{"formula": "KBr (I, to KBr II, 298 K)", "source": "lab-measured", "transition pressure [GPa]": 1.74}